Experimental results

Researchers measured Fe (Fm-3m, γ, dilute solid solution, for B, 1373 K) and found that its diffusion coefficient is 9e-07 cm²/s.

Researchers measured U (polycrystal, γ, self-diffusion, 234U tracer, zero applied pressure, for U, 1173 K) and found that its diffusion coefficient is 1.4e-08 cm²/s.

Researchers measured Gd (α, at 90% of melting temperature, for O) and found that its diffusion coefficient is 7.5e-06 cm²/s.

When Fe2MnO4 (spinel, self-diffusion, in air, for Fe, 1593 K) is measured, the diffusion coefficient is 7.3e-09 cm²/s.

When La0.6Sr0.4Fe0.8Co0.2O3 (ceramic, tracer, bulk lattice component, for O, 661 K) is measured, the diffusion coefficient is 7e-14 cm²/s.

Researchers measured Be (P63/mmc, α, hcp, for Be, in the basal plane, 1370 K) and found that its diffusion coefficient is 5.34e-07 cm²/s.

Researchers measured Si (for As, 1373 K) and found that its diffusion coefficient is 3e-14 cm²/s.

When Cu0.131Ag0.34Au0.529 (fcc, main ternary interdiffusion coefficient, Au solvent-fixed frame, for Cu, 998 K) is measured, the diffusion coefficient is 1e-10 cm²/s.

Researchers measured Mg (chemical diffusion, 0.025 at.% U, for U, 673 K) and found that its diffusion coefficient is 1.2e-11 cm²/s.

Researchers measured Fe (γ, for C, 1273 K) and found that its diffusion coefficient is 2.2e-07 cm²/s.

Researchers measured Cr0.62Fe0.38 (α, interdiffusion, for Cr-Fe, 1523 K) and found that its diffusion coefficient is 1.17e-09 cm²/s.

Researchers measured Lu (at 90% of melting temperature, for O) and found that its diffusion coefficient is 2e-05 cm²/s.

Researchers measured Zn0.19Ni0.43Cu0.38 (fcc, main ternary interdiffusion coefficient, Cu solvent-fixed frame, for Ni, 1048 K) and found that its diffusion coefficient is 1.2e-11 cm²/s.

When Ti0.9261Zr0.0739 (bcc, impurity diffusion, for Mo, 1473 K) is measured, the diffusion coefficient is 6.42e-09 cm²/s.

When Cu0.9252Au0.0748 (intrinsic diffusivity in concentration gradient, for Cu, 1133 K) is measured, the diffusion coefficient is 9e-10 cm²/s.

Researchers measured Sc (polycrystal, β, for Fe, 1755 K) and found that its diffusion coefficient is 3.4e-05 cm²/s.

When Ti (Im-3m, β (bcc), for Nb, 1273 K) is measured, the diffusion coefficient is 1.3e-09 cm²/s.

When Cu0.87Pd0.13 (partial (intrinsic) coefficient in chemical gradient, for Cu, 1048 K) is measured, the diffusion coefficient is 1.12e-11 cm²/s.

Researchers measured ZnS (approximate, for Se, 1343 K) and found that its diffusion coefficient is 5e-13 cm²/s.

When PbO (for O, 787 K) is measured, the diffusion coefficient is 4e-11 cm²/s.

When Ti (β, extrapolated to zero solute concentration, for Mo, 1523 K) is measured, the diffusion coefficient is 4.24e-09 cm²/s.

Researchers measured Si (amorphous, film, hydrogenated (a-Si:H), approximate value, for Fe, 673 K) and found that its diffusion coefficient is 2e-15 cm²/s.

Researchers measured Fe (γ, for Si, 1473 K) and found that its diffusion coefficient is 4e-10 cm²/s.

Researchers measured (Ca0.8Sr0.2)3Co4O9 (ceramic, tracer D*, oxygen nonstoichiometric (O9+delta), for O, 1014 K) and found that its diffusion coefficient is 6.7e-10 cm²/s.